Experimental results

[experimental] Na2S2 (β, 298.15 K): formation enthalpy = -397.06 kJ/mol
[experimental] Pr2O3 (298 K): formation enthalpy = -1860 kJ/mol
[experimental] Cu2O (cubic): formation enthalpy = -168.6 kJ/mol
[experimental] Ta2O5: formation enthalpy = -2099.6 kJ/mol
[experimental] AgI: formation enthalpy = -63.18 kJ/mol
[experimental] K2CO3 (298 K): formation enthalpy = -1151 kJ/mol
[experimental] SnO (romarchite): formation enthalpy = -280.71 kJ/mol
[experimental] AgI (298 K): formation enthalpy = -61.84 kJ/mol